Values from experiment

compound, source, density [g/cm³]
"SiO2 (amorphous, transparent fused silica, 298 K)", experimental, 2.21
"Pd (given as specific gravity, 293 K)", experimental, 12.02
Al2Si4O10(OH)2 (pyrophyllite), experimental, 2.819
CuSO4(H2O)5 (chalcanthite), experimental, 2.2912